{"formula": "GaAs (r41 = r52 = r63)", "source": "measured", "Pockels coefficient [pm/V]": 1.6}
{"formula": "Pb0.88La0.12(Zr0.40Ti0.60)0.97O3 (ceramic, effective linear coefficient r_c, poled PLZT 12/40/60)", "source": "measured", "Pockels coefficient [pm/V]": 120}
{"formula": "ZnS (at 10600 nm)", "source": "measured", "Pockels coefficient [pm/V]": 2}
{"formula": "ZnSe (at 546 nm, cubic (-43m), r41)", "source": "measured", "Pockels coefficient [pm/V]": 2}
{"formula": "Ba0.8Na0.4Nb2O6 (at 633 nm, r13, unclamped)", "source": "measured", "Pockels coefficient [pm/V]": 18}
{"formula": "KH2PO4 (r63, unclamped, sign not determined)", "source": "measured", "Pockels coefficient [pm/V]": 9.37}
{"formula": "LiTaO3 (at 633 nm, r33, low frequency, unclamped)", "source": "measured", "Pockels coefficient [pm/V]": 30.5}
{"formula": "CdTe (at 10600 nm)", "source": "measured", "Pockels coefficient [pm/V]": 6.8}